Measured properties

In the laboratory, U shows a Poisson's ratio of 0.25. According to lab measurements, Ba8Cu5Si18Ge23 (clathrate, 298 K) has a Poisson's ratio of 0.22. In the laboratory, W (Im-3m, bcc) shows a Poisson's ratio of 0.31. In the laboratory, CaO (Fm-3m, rock salt, Hill average of single-crystal constants, 298 K) shows a Poisson's ratio of 0.212. In the laboratory, Al2O3 (ceramic, 99.9 wt% pure, 298 K) shows a Poisson's ratio of 0.22. According to lab measurements, MgAl2O4 has a Poisson's ratio of 0.3. In the laboratory, Pt (annealed, 298 K) shows a Poisson's ratio of 0.39. According to lab measurements, GeSe4 (amorphous) has a Poisson's ratio of 0.286. According to lab measurements, U (polycrystal, alpha, 533 K) has a Poisson's ratio of 0.26. According to lab measurements, Cu (polycrystal, cast) has a Poisson's ratio of 0.33. In the laboratory, Sn (300 K) shows a Poisson's ratio of 0.353. According to lab measurements, Lu has a Poisson's ratio of 0.265.